Experimental results

- EuH2 (orthorhombic, saturation, for Eu): hyperfine field (experimental) 305 kOe
- FeCO3 (for Fe): hyperfine field (experimental) 184 kOe
- Fe (Co-59 impurity in Fe host, for Co, 0 K): hyperfine field (experimental) 289 kOe
- Ca2Fe2O5 (octahedral site, for Fe, 298 K): hyperfine field (experimental) 510 kOe